Li4GeS4's band gap is approximately 4.13 eV.

The accepted value for the band gap of TlSbS2 is 1.56 eV.